The band gap of indium borate (InBO3) is around 5.3 eV.

It takes 2.3 eV to lift an electron across the band gap of NaInS2.